Reported measurements

## Cu2TlTe2 (298 K)
Lab-measured results
formation enthalpy: -92 kJ/mol